formula	Vickers hardness (experimental) [kgf/mm²]
TiSi2 (Fddd, C54)	1040